Experimental results

Q: What density has been measured for SrCl2 (298 K)?
A: 3.052 g/cm³.

Q: What density has been measured for In2Se3 (300 K)?
A: 5.67 g/cm³.

Task: give the experimental result for Mn2B (I4/mcm, CuAl2 type, X-ray density).
Answer: density 7.19 g/cm³

Task: give the experimental result for Ni (cubic, 298 K).
Answer: density 8.91 g/cm³